TbCo1.92B2 (for Tb) | experimental | effective paramagnetic moment 9.6 μB
Gd2O2Bi (polycrystal, for Gd) | experimental | effective paramagnetic moment 7.9 μB